Measured properties

[experimental] GeNiPd (PbFCl type): unit cell = a = 3.595 Å, c = 6.272 Å
[experimental] TiO2 (P42/mnm, ceramic, rutile, 298 K): unit cell = a = 4.589 Å, c = 2.958 Å
[experimental] Yb3CrS6 (orthorhombic): unit cell = a = 12.94 Å, b = 16.11 Å, c = 3.52 Å
[experimental] BaAl3(PO4)2(OH)5(H2O) (R-3m, gorceixite): unit cell = a = 7.02 Å
[experimental] SnNb3S6 (hexagonal, Sn-intercalated NbS2): unit cell = c = 14.41 Å
[experimental] Al4Si4O10(OH)8 (dickite): unit cell = a = 5.15 Å, b = 8.95 Å, c = 14.42 Å
[experimental] EuLiGe2 (CaLiGe2 type): unit cell = a = 8.174 Å, b = 3.977 Å, c = 10.988 Å
[experimental] Li1.3Al0.3Sn0.3Ti1.4(PO4)3 (R-3c, powder, NASICON-type): unit cell = a = 8.526 Å, c = 20.939 Å
[experimental] InLa3Sn0.5S7 (hexagonal): unit cell = a = 10.299 Å, c = 6.092 Å
[experimental] Cs2Hg27 (Cs2Hg27 type, cubic): unit cell = a = 16.557 Å
[experimental] K2Ca(CO3)2 (P63/mmc, fairchildite): unit cell = a = 5.272 Å, c = 13.28 Å
[experimental] Na0.8Ti4O8: unit cell = a = 12.146 Å, b = 3.862 Å, c = 6.451 Å
[experimental] ZrMo2 (Fd-3m, C15): unit cell = a = 7.58 Å
[experimental] Ca5(CrO4)3OH (P63/m, apatite): unit cell = a = 9.683 Å, c = 7.01 Å
[experimental] Li6.4Cd4.8Sn4Se16 (orthorhombic, 153 K): unit cell = a = 14.4 Å, b = 8.399 Å, c = 6.787 Å
[experimental] BiO0.1F2.8 (P63/mmc, tysonite, hexagonal): unit cell = a = 4.098 Å, c = 7.277 Å
[experimental] Gd2Cl3N0.8 (β, N-deficient, N content approximate): unit cell = a = 15.29 Å, b = 3.912 Å, c = 10.209 Å
[experimental] Ca10(SiO4)3(SO4)3(OH)2 (hydroxylellestadite, hexagonal): unit cell = a = 9.484 Å
[experimental] Rb3B2P3O11(OH)2 (monoclinic): unit cell = a = 7.816 Å, b = 6.673 Å, c = 24.248 Å
[experimental] Ni2MnGa (Fm-3m, L2_1): unit cell = a = 5.822 Å
[experimental] PbBi2S4 (galenobismutite): unit cell = c = 4.1 Å
[experimental] LaNi4Cu (P6/mmm, powder, nominal composition, 298 K): unit cell = a = 5.033 Å, c = 4.007 Å
[experimental] Ca2Al0.99Fe1.01O5 (ferrite, Ibm2): unit cell = a = 5.555 Å, b = 14.495 Å, c = 5.337 Å
[experimental] ZnSb (orthorhombic): unit cell = a = 6.218 Å, b = 7.741 Å